Q: What thermal conductivity has been measured for UO2 (800 K)?
A: 4.67 W/(m K).

Task: give the experimental result for TaC0.99 (average value, 2000 K).
Answer: thermal conductivity 42 W/(m K)